Experimental results

- Sr0.65Ba0.35Nb2O6 (at 633 nm, along c): refractive index (experimental) 2.3